- CeB6 (maximum of S(T), Kondo lattice, 9 K): Seebeck coefficient (experimental) 265 μV/K
- Mn (older Pb reference scale, 80 K): Seebeck coefficient (experimental) 6 μV/K
- LiRh2O4 (Fd-3m, cubic spinel, 800 K): Seebeck coefficient (experimental) 80 μV/K
- Ni (200 K): Seebeck coefficient (experimental) -13.5 μV/K
- AgSnBi0.2Sb0.8Se3 (polycrystal, 1e+20 carriers per cm³, p-type, carrier density approximate and from high temperature, 298 K): Seebeck coefficient (experimental) 50 μV/K
- Cr (Im-3m, bcc): Seebeck coefficient (experimental) 16.2 μV/K
- Ir (100 K): Seebeck coefficient (experimental) 1.42 μV/K
- Bi2Te3 (film, 5e+19 carriers per cm³, n-type, compact PLD film, 298 K): Seebeck coefficient (experimental) -172.8 μV/K
- NiP2 (8.7e+17 carriers per cm³, 300 K): Seebeck coefficient (experimental) 392 μV/K
- SmB66 (2.7e+16 carriers per cm³, 300 K): Seebeck coefficient (experimental) 100 μV/K
- Mn (200 K): Seebeck coefficient (experimental) -8.5 μV/K
- Cd (along c, 273 K): Seebeck coefficient (experimental) -0.04 μV/K
- Re (orientation average, 200 K): Seebeck coefficient (experimental) -3.51 μV/K
- Ti (orientation average, 80 K): Seebeck coefficient (experimental) -3 μV/K
- ZnSb (5.1e+16 carriers per cm³, p-type): Seebeck coefficient (experimental) 440 μV/K
- CeAl3 (peak value, 50 K): Seebeck coefficient (experimental) 40 μV/K